Q: What Néel temperature has been measured for TbO2 (face-centered cubic)?
A: 3 K.

Q: What Néel temperature has been measured for Au80Cr20 (disordered, approximate)?
A: 270 K.

Q: What Néel temperature has been measured for FeSiO3 (orthoferrosilite)?
A: 38 K.

Q: What Néel temperature has been measured for TbCo2Ge2 (I4/mmm, powder, ThCr2Si2 type)?
A: 31 K.

Task: give the experimental result for TbNi2B2C (I4/mmm, LuNi2B2C type, approximate).
Answer: Néel temperature 15 K

Task: give the experimental result for Ho3Ga5O12 (Ia-3d, powder, garnet).
Answer: Néel temperature 0.15 K

Task: give the experimental result for Cs2CoCl4 (long-range magnetic ordering temperature).
Answer: Néel temperature 0.222 K

Q: What Néel temperature has been measured for CuBr2?
A: 73.5 K.

Task: give the experimental result for Sr2NiWO6 (I4/m, double perovskite).
Answer: Néel temperature 54 K

Q: What Néel temperature has been measured for UP0.70Se0.30?
A: 90 K.

Q: What Néel temperature has been measured for Ho (paramagnetic to helical phase)?
A: 130 K.

Task: give the experimental result for V2O3 (monoclinic, approximate; first-order, coincides with monoclinic-corundum structural transition).
Answer: Néel temperature 170 K

Task: give the experimental result for Gd2O3 (cubic, approximate).
Answer: Néel temperature 1.6 K

Task: give the experimental result for NiPS3.
Answer: Néel temperature 160 K

Task: give the experimental result for CeMnSi (P4/nmm, PbFCl type).
Answer: Néel temperature 228 K

Q: What Néel temperature has been measured for CeOs2Al10 (Cmcm, YbFe2Al10 type, approximate)?
A: 28 K.

Q: What Néel temperature has been measured for Mn2P (hexagonal)?
A: 103 K.

Q: What Néel temperature has been measured for PrBa2Cu3O7 (Pmmm, powder, orthorhombic, Pr moment ordering; oxygen partly redistributed to O(5) site, for Pr)?
A: 16.2 K.

Task: give the experimental result for CoBr2(H2O)6.
Answer: Néel temperature 3.14 K

Q: What Néel temperature has been measured for PrBa2Cu2.88Ga0.12O6.9 (Pr sublattice ordering)?
A: 14 K.

Task: give the experimental result for Ce.
Answer: Néel temperature 13 K

Task: give the experimental result for Cs4Ni3F10.
Answer: Néel temperature 15 K

Task: give the experimental result for Mn3B2O6 (Pnnm, orthorhombic).
Answer: Néel temperature 35 K

Task: give the experimental result for BaMnF4.
Answer: Néel temperature 25 K